{"formula": "Si (minority-carrier trap, p-type Czochralski Si, for oxygen precipitate)", "source": "measured", "defect level below the conduction band [eV]": 0.23}
{"formula": "AlSb (donor, for Te)", "source": "measured", "defect level below the conduction band [eV]": 0.07}
{"formula": "ZnS (donor, on Zn site, for Sc)", "source": "measured", "defect level below the conduction band [eV]": 0.35}
{"formula": "GaP (F-43m, zincblende, shallow donor, P site, for S)", "source": "measured", "defect level below the conduction band [eV]": 0.107}
{"formula": "Si (dislocated crystal, for dislocation)", "source": "measured", "defect level below the conduction band [eV]": 0.42}
{"formula": "Ge ((2-/-) transition, n-type, irradiated, for vacancy-P complex)", "source": "measured", "defect level below the conduction band [eV]": 0.293}
{"formula": "Ge (donor-like, for vacancy-oxygen complex)", "source": "measured", "defect level below the conduction band [eV]": 0.21}
{"formula": "Si (acceptor (-/0), for Fe-B pair)", "source": "measured", "defect level below the conduction band [eV]": 0.2}
{"formula": "Si (level E55, fast-diffusing, for Hf)", "source": "measured", "defect level below the conduction band [eV]": 0.09}
{"formula": "Si (acceptor level, for Sn-vacancy pair)", "source": "measured", "defect level below the conduction band [eV]": 0.214}
{"formula": "Si (for vacancy-phosphorus complex)", "source": "measured", "defect level below the conduction band [eV]": 0.44}
{"formula": "C (Fd-3m, diamond, donor, optical excitation energy, for P)", "source": "measured", "defect level below the conduction band [eV]": 0.56}
{"formula": "SiC (P63mc, 4H, donor, shallow h site, for N)", "source": "measured", "defect level below the conduction band [eV]": 0.033}
{"formula": "SiC (P63mc, 6H, acceptor, substitutional on Si site, for V)", "source": "measured", "defect level below the conduction band [eV]": 0.66}
{"formula": "SnO2 (P42/mnm, rutile, donor, for O vacancy)", "source": "measured", "defect level below the conduction band [eV]": 0.14}
{"formula": "Si (double donor, ++/+, substitutional, for Te)", "source": "measured", "defect level below the conduction band [eV]": 0.4112}
{"formula": "Ge (acceptor, level E2, for Au)", "source": "measured", "defect level below the conduction band [eV]": 0.6}
{"formula": "Si (donor, neutral pair (0/+), for S pair)", "source": "measured", "defect level below the conduction band [eV]": 0.19}
{"formula": "GaN (deep level, for Si)", "source": "measured", "defect level below the conduction band [eV]": 0.37}
{"formula": "GaAs (donor on As site, for S)", "source": "measured", "defect level below the conduction band [eV]": 0.006}
{"formula": "SiC (P63mc, 4H, SI-5 center, negative charge state, electron-irradiated n-type, for carbon antisite-carbon vacancy pair)", "source": "measured", "defect level below the conduction band [eV]": 1.1}
{"formula": "Si (donor, for Au)", "source": "measured", "defect level below the conduction band [eV]": 0.8}
{"formula": "GaN (deep donor, neutron irradiated, for Ga interstitial)", "source": "measured", "defect level below the conduction band [eV]": 0.8}
{"formula": "FeSi2 (β, donor, Fe site, heavily doped Fe0.985Co0.015Si2, for Co)", "source": "measured", "defect level below the conduction band [eV]": 0.033}